As measured, AlN (hexagonal, 298 to 1273 K) is found to have a linear thermal expansion coefficient of 5.54 10⁻⁶/K.